Measured properties

Measurements on Y2O2S yield a density of 4.9 g/cm³.

By experiment, one obtains for Y (hexagonal, 293 K) a density of 4.477 g/cm³.

Measurements on NpSi2 (tetragonal) yield a density of 9.03 g/cm³.

Measurements on Tl (293 K) yield a density of 11.86 g/cm³.

Measurements on MgNH4PO4(H2O)6 (Pmn21, struvite) yield a density of 1.708 g/cm³.

By experiment, one obtains for CuCl a density of 4.19 g/cm³.

Measurements on UO3 (triclinic) yield a density of 8.7 g/cm³.

By experiment, one obtains for MnDy2S4 (MnY2S4 type) a density of 5.58 g/cm³.

Measurements on Rb2Ag2GeS4 (monoclinic, X-ray density) yield a density of 4.159 g/cm³.

Measurements on RhGe4 (calculated from X-ray cell) yield a density of 7.56 g/cm³.

Measurements on Ca2Fe(CN)6(H2O)12 (triclinic) yield a density of 1.7 g/cm³.

Measurements on MoF6 (orthorhombic, 237 K) yield a density of 3.27 g/cm³.